Experimental results

| compound | Young's modulus [GPa], measured |
|---|---|
| Cu | 130 |